{"formula": "SiO2 (amorphous)", "source": "experimental", "static permittivity": 3.82}
{"formula": "Ca5Nb2HfO12 (ceramic, at 5.4 GHz)", "source": "experimental", "static permittivity": 22}
{"formula": "KCl", "source": "experimental", "static permittivity": 4.9}
{"formula": "CaWO4 (at 1.59 kHz, along c, 297.5 K)", "source": "experimental", "static permittivity": 9.5}
{"formula": "Ca3(PO4)2 (ceramic, α, microwave frequency, sintered 1500 C for 8 h)", "source": "experimental", "static permittivity": 9.4}
{"formula": "CaTi0.5Al0.25Nb0.25O3 (ceramic, microwave frequency)", "source": "experimental", "static permittivity": 48}
{"formula": "BaSO4 (barite, at 400 MHz; brachy axis, along a)", "source": "experimental", "static permittivity": 7.65}
{"formula": "ZnSe (F-43m, sphalerite, clamped (constant strain))", "source": "experimental", "static permittivity": 9.12}